Experiments find that Cd0.263Hg0.737 (ω, tetragonal) has a unit cell of a = 3.926 Å, c = 2.906 Å. Experiment gives Bi2Ni3Se2 (Bi2Ni3S2 type (parkerite)) a unit cell of a = 11.224 Å, b = 8.188 Å, c = 8.1 Å. Experiments find that Nd0.1Gd0.9Al3(BO3)4 has a unit cell of a = 9.305 Å, c = 7.258 Å. Experiments find that ZrSiSe (tetragonal) has a unit cell of a = 3.63 Å. Experiments find that Tl4SiSe4 (monoclinic) has a unit cell of a = 11.664 Å, b = 7.277 Å, c = 24.903 Å. Experiment gives NH4Re3Cl10(H2O)4 (P41212) a unit cell of a = 11.576 Å, c = 16.145 Å. Experiments find that ZrV2 (Fd-3m, Cu2Mg type) has a unit cell of a = 7.445 Å. Experiment gives Bi7Te3 (R-3m, hedleyite) a unit cell of a = 4.47 Å, c = 119 Å. Experiment gives IrF6 (cubic high-temperature) a unit cell of a = 6.23 Å. Experiments find that Ti3GeC2 (Ti3SiC2 type) has a unit cell of a = 3.077 Å, c = 17.76 Å. Experiment gives Cd3P2 (P42/nmc, D5_9) a unit cell of a = 8.74 Å, c = 12.28 Å. Experiments find that LaGaO3 (perovskite, cubic or pseudocubic cell) has a unit cell of a = 3.9 Å.